Reported measurements

Experiment gives NH4H2PO4 (tetragonal, 293 K) a piezoelectric coefficient d14 of 1.4 pC/N.
Experiment gives Bi12TiO20 (I23, sillenite) a piezoelectric coefficient d14 of 48 pC/N.
Experiment gives NaBrO3 (cubic, 298 K) a piezoelectric coefficient d14 of 2.7 pC/N.
Experiment gives Sr3Ga2Ge4O14 a piezoelectric coefficient d14 of -7 pC/N.
Experiment gives GaAs (F-43m, zincblende) a piezoelectric coefficient d14 of -2.7 pC/N.
Experiments find that KH2AsO4 (273 K) has a piezoelectric coefficient d14 of 27 pC/N.
Experiments find that AlPO4 (sign undetermined) has a piezoelectric coefficient d14 of 1.5 pC/N.
Experiment gives ZnS (F-43m, zincblende) a piezoelectric coefficient d14 of 3.2 pC/N.
Experiment gives SiO2 (quartz) a piezoelectric coefficient d14 of -0.72 pC/N.